compound & method & unit cell \\
\hline
Rb2NiF4 (powder, tetragonal) & experiment & a = 4.09 Å, c = 13.71 Å \\